Values from experiment

- CdBr2 (P-3m1, CdI2 type): melting point (measured) 570 °C
- HfC0.94: melting point (measured) 3890 °C
- Al2O3 (hexagonal): melting point (measured) 2072 °C
- Sc0.82Ba1.27F5 (β): melting point (measured) 965 °C
- PbCl2: melting point (measured) 497 °C
- S (orthorhombic): melting point (measured) 110.2 °C
- B2O3 (α (hexagonal)): melting point (measured) 450 °C
- Na4V2O7: melting point (measured) 660 °C
- InAs (F-43m, zincblende, at 0.33 atm vapour pressure): melting point (measured) 943 °C
- CuCl2: melting point (measured) 593 °C
- CdMoTeO6 (tetragonal, congruent, approximate): melting point (measured) 766 °C
- Na10Fe2Si8O24 (hexagonal): melting point (measured) 838 °C
- Ca3MgSi2O8 (merwinite, monoclinic): melting point (measured) 1575 °C
- Cs2CdCl4: melting point (measured) 462 °C
- Tl2SnS3 (monoclinic, congruent): melting point (measured) 420 °C
- V2O5: melting point (measured) 660 °C
- SeF6 (triple point at 1500 Torr): melting point (measured) -34.7 °C
- PdAl (congruent): melting point (measured) 1645 °C
- Sc2O3 (ceramic, bcc): melting point (measured) 2405 °C
- SnSe: melting point (measured) 874 °C
- Mg2V2O7: melting point (measured) 1010 °C
- WSi2 (tetragonal): melting point (measured) 2170 °C
- Cd(ClO3)2(H2O)2 (congruent, hydrate in water system): melting point (measured) 79 °C
- Pb7S2Cl10 (incongruent): melting point (measured) 550 °C
- GaAs (under 0.9 atm As vapour): melting point (measured) 1238 °C
- CoFe2O4: melting point (measured) 1571 °C
- AlI3: melting point (measured) 189.4 °C
- ZnSb (orthorhombic): melting point (measured) 544 °C
- FeAl3 (monoclinic, incongruent (peritectic)): melting point (measured) 1160 °C
- CaAl2Si2O8 (P-1, anorthite): melting point (measured) 1553 °C
- Ga (ITS-90 scale): melting point (measured) 29.765 °C
- AgCl0.25Br0.75 (cubic): melting point (measured) 412 °C